- (NH4)2SO4 (at 431 nm, greatest principal value, 353 K): refractive index (experimental) 1.5406
- KI (at 632.8 nm): refractive index (experimental) 1.661